Measured properties

composition, source, density [g/cm³]
ZnO (hexagonal), experimental, 5.676
YSi2 (hexagonal), experimental, 4.265
SbI3 (298 K), experimental, 4.9
"SiO2 (film, CVD from Si(OC2H5)4 at 700 C)", experimental, 2.2
Mn(OH)2 (pyrochroite), experimental, 3.3
PuB4 (tetragonal), experimental, 9.285
CaSnSi3O9(H2O)2 (stokesite), experimental, 3.2
"Sn3N4 (Fd-3m, γ, spinel)", experimental, 7.42
"TlFe0.22Al0.78As2O7 (triclinic, calculated from X-ray cell)", experimental, 5.369
"KCd4Ga5Se12 (rhombohedral, hexagonal axes, calculated from X-ray cell)", experimental, 5.111
CdGaInS4 (hexagonal), experimental, 4.23
"BaNi0.5Mo0.5O3 (perovskite, from unit-cell volume)", experimental, 6.699
Al2O3 (continuous reinforcement fiber), experimental, 3.9
AgGaSe2, experimental, 5.76
WSi2 (300 K), experimental, 9.9
"UNF (powder, tetragonal)", experimental, 10.01